Measured properties

Task: give the experimental result for Ge (773 K).
Answer: thermal conductivity 20 W/(m K)

Q: What thermal conductivity has been measured for Cu (273 K)?
A: 418 W/(m K).

Q: What thermal conductivity has been measured for ZnS (polycrystal, CVD material)?
A: 17.22 W/(m K).

Q: What thermal conductivity has been measured for Nb (1500 K)?
A: 72.1 W/(m K).

Q: What thermal conductivity has been measured for Ni (commercial purity, 99.5% Ni, 573 K)?
A: 63.6 W/(m K).

Task: give the experimental result for MgO (Fm-3m, periclase, 422 K).
Answer: thermal conductivity 33 W/(m K)

Task: give the experimental result for Ni (99% purity, 973 K).
Answer: thermal conductivity 60.7 W/(m K)

Task: give the experimental result for CaCO3 (R-3c, calcite, in the basal plane, 473 K).
Answer: thermal conductivity 2.38 W/(m K)

Task: give the experimental result for KCr(SO4)2(H2O)12 (chrome alum, 83 K).
Answer: thermal conductivity 1.3 W/(m K)

Task: give the experimental result for Mo (293 K).
Answer: thermal conductivity 154 W/(m K)

Task: give the experimental result for SiC (ceramic, α, sintered with C and B additives, 98.1% dense, 293.15 K).
Answer: thermal conductivity 114 W/(m K)

Task: give the experimental result for Hf (polycrystal, α, 1400 K).
Answer: thermal conductivity 24 W/(m K)

Q: What thermal conductivity has been measured for BeO (301.4 K)?
A: 219 W/(m K).

Task: give the experimental result for In.
Answer: thermal conductivity 86 W/(m K)

Q: What thermal conductivity has been measured for SiC (ceramic, hot isostatically pressed, 293 K)?
A: 120 W/(m K).

Task: give the experimental result for Be (polycrystal, 298 K).
Answer: thermal conductivity 172 W/(m K)

Q: What thermal conductivity has been measured for Fe (400 K)?
A: 69.4 W/(m K).

Task: give the experimental result for BaAg2SnSe4 (I222, lattice part, 723 K).
Answer: thermal conductivity 0.26 W/(m K)

Task: give the experimental result for Pt (400 K).
Answer: thermal conductivity 72 W/(m K)

Task: give the experimental result for U (high purity, 10 K).
Answer: thermal conductivity 10 W/(m K)

Task: give the experimental result for NaF (high-purity crystal 7204205W, 9.6 K).
Answer: thermal conductivity 8500 W/(m K)

Task: give the experimental result for BeO (ceramic, 373 K).
Answer: thermal conductivity 219 W/(m K)

Q: What thermal conductivity has been measured for Fe (Armco, 99.92% pure, 473 K)?
A: 61.639 W/(m K).

Task: give the experimental result for Er (in the basal plane, 200 K).
Answer: thermal conductivity 12.6 W/(m K)